Measured properties

composition & method & piezoelectric coefficient e12 [C/m²] \\
\hline
BaMgF4 (isothermal, 293 K) & experiment & 0.28 \\